composition	bond length (experimental) [Å]
Ag (cubic close-packed, for Ag-Ag)	2.9
MoO3 (Pnma, orthorhombic, shortest of six unequal Mo-O distances, for Mo-O)	1.7
NaReO4 (for Re-O)	1.7
KAgCO3 (Ibca, shortest of nine K-O distances, for K-O)	2.6
VCl3 (R-3, BiI3 type, for V-Cl)	2.5
Tm2O3 (Ia-3, Tl2O3 type, for Tm-O)	2.2
Pb2MgTeO6 (cubic, for Mg-O)	2.1
Pr4As3 (I-43d, powder, anti-Th3P4 type, for Pr-As)	3
BiVO4 (I41/amd, dreyerite, zircon type, for V-O)	1.7
Co(NH3)6CdCl5 (for Co-N)	2
MnCl2(H2O)4 (P21/c, average, for Mn-Cl)	2.5
(BrF2)(SbF6) (average within the cation, for Br-F)	1.7
NiSb (P63/mmc, NiAs type, for Ni-Sb)	2.6
LaOF (Fm-3m, fluorite, for La-(O,F))	2.5
RhAs2 (P21/c, arsenopyrite type, short metal-metal bond, for Rh-Rh, 298 K)	2.8
CaCu3Mn4O12 (Im-3, cubic perovskite-like, for Mn-O)	1.9